Se (film, α-cubic (fcc)) by measurement -> unit cell a = 5.76 Å
Ca2Al2Si3O10(OH)2 (prehnite) by measurement -> unit cell a = 4.64 Å, b = 5.5 Å, c = 18.4 Å
OsSbSe (arsenopyrite type, 298 K) by measurement -> unit cell a = 6.38 Å
Y0.4Lu0.6Ba2Cu3O7 (ceramic, oxygen content 7-delta, 298 K) by measurement -> unit cell a = 3.814 Å, b = 3.88 Å, c = 11.671 Å
Mg7(SiO4)3F2 (humite, orthorhombic) by measurement -> unit cell a = 10.243 Å, b = 20.72 Å, c = 4.735 Å
ZrGe (orthorhombic) by measurement -> unit cell a = 7.08 Å, b = 3.9 Å, c = 5.4 Å
NbRe (P42/mnm, sigma, about 50 at.% Re, quenched from 1000 C) by measurement -> unit cell a = 9.72 Å, c = 5.07 Å
Sc2Si2O7 (thortveitite) by measurement -> unit cell a = 6.56 Å, b = 8.58 Å
Zn3As2 (tetragonal) by measurement -> unit cell a = 8.333 Å, c = 11.784 Å
PbBi2Te2S2 (trigonal) by measurement -> unit cell a = 4.23 Å, c = 39.83 Å
CuLa3SnSe7 (hexagonal) by measurement -> unit cell a = 10.721 Å, c = 6.277 Å
Ni5P4 (P63mc, Ni5P4 type, annealed at 700 C, with NiP2) by measurement -> unit cell c = 10.986 Å